Laboratory data

## Sm2(MoO4)3 (323 K)
Experimental results
spontaneous polarisation: 0.24 μC/cm²

## Pb(Zr0.52Ti0.48)O3 (film, perovskite, saturation polarisation from loop at 1 kHz, polycrystalline film)
Experimental results
spontaneous polarisation: 23.85 μC/cm²

## Cd2Nb2O7 (at 10 kHz, along [111], 88 K)
Experimental results
spontaneous polarisation: 6 μC/cm²

## LiNbO3 (R3c, LiNbO3 type, congruent composition, approximate, 10 s field cycle, along c)
Experimental results
spontaneous polarisation: 80 μC/cm²